Experimental results

[measured] ZnTe (maximum melting point): melting point = 1295 °C
[measured] K3PrCl6: melting point = 675 °C
[measured] Xe (fcc): melting point = -112 °C
[measured] (Na2SiO3)0.52(Li2SiO3)0.48 (solid solution at melting minimum): melting point = 786 °C